Measured properties

## CdTe (p-type, below 923 K, for O)
Lab-measured results
activation energy of diffusion: 1.27 eV

## V (Im-3m, bcc, dilute limit, for T)
Lab-measured results
activation energy of diffusion: 0.094 eV